As measured, LiBH4 (orthorhombic (low-temperature), for Li) is found to have an activation energy of ionic conduction of 0.69 eV.